Experimental results

Measurements on BeO (ceramic, nominally 99.5% pure, at 1 MHz, 298 K) yield a static permittivity of 6.6.

By experiment, one obtains for Ba0.7Sr0.3TiO3 (film, 300 nm thick film, Au and Pt electrodes) a static permittivity of 563.

Measurements on Nb2O5 (along c) yield a static permittivity of 35.

Measurements on SiC (P63mc, 6H, low frequency) yield a static permittivity of 10.2.